- Ca0.65Na0.35Al1.65Si2.35O8 (at 589 nm, labradorite, triclinic, greatest principal value): refractive index (experimental) 1.57
- GaP (at 10000 nm, 298 K): refractive index (experimental) 2.964
- Mg12Fe8(SiO4)10 (at 589 nm, olivine, least principal value): refractive index (experimental) 1.712
- K2Pu(NO3)6 (at 589 nm, least principal value): refractive index (experimental) 1.625
- CaI2: refractive index (experimental) 1.8
- LaF3 (film, at 248 nm): refractive index (experimental) 1.59
- NH4Pr(SO4)2(H2O)4 (n_x of biaxial crystal, least principal value): refractive index (experimental) 1.528
- KNCS (at 589 nm): refractive index (experimental) 1.66
- C (Fd-3m, at 671 nm, diamond): refractive index (experimental) 2.4135
- Rb2Cd(SO4)2(H2O)6 (at 656 nm, least principal value): refractive index (experimental) 1.4777
- CaSiO3 (at 589 nm, wollastonite, middle principal value): refractive index (experimental) 1.6307
- Zn2SiO4 (at 589 nm, biaxial form, least principal value): refractive index (experimental) 1.685
- NiCl2(H2O)6 (C2/m, at 589 nm, nickelbischofite, least principal value): refractive index (experimental) 1.589
- K0.005Na0.697Ca0.298Al1.298Si2.702O8 (at 589 nm, plagioclase, heat-treated, after heat treatment, greatest principal value): refractive index (experimental) 1.551
- Be3Al2Si6O18 (P6/mcc, at 589 nm, beryl, synthetic emerald, Cr-doped, along c): refractive index (experimental) 1.56
- SiO2 (at 2053.1 nm, quartz, along c, 293 K): refractive index (experimental) 1.5282